Another example is calcium boride, with an energy gap of approximately 1.0 eV. CaSiN2 (orthorhombic) is known to have an energy gap of 4.16 eV.